composition, source, optical gap [eV]
"HfO2 (amorphous, film, ion-beam sputtered, hot isostatically pressed at 250 C, transmittance and reflectance fit)", lab-measured, 5.02
"SnS2 (film, annealed at 300 C)", lab-measured, 2.39
"Ga2O3 (film, ε, optical absorption)", lab-measured, 4.9
"Cu2ZnSn(S0.77Se0.23)4 (polycrystal, optical absorption)", lab-measured, 1.35
"TiO2 (I41/amd, film, anatase, sol-gel, calcined 450 C for 2 h, diffuse reflectance)", lab-measured, 3.17
NiO, lab-measured, 4.2
"Ba0.88Ca0.12Zr0.12Ti0.88O3 (ceramic, UV-visible Tauc plot)", lab-measured, 3.15
"GaO(OH) (film, α, direct allowed transition, sol-gel dip-coated film on quartz, UV-VIS absorption)", lab-measured, 5.27